Q: What density has been measured for NaAlSi3O8 (P-1, low albite, 299 K)?
A: 2.62 g/cm³.